Values from experiment

Nb3Os | lab-measured | superconducting temperature 0.94 K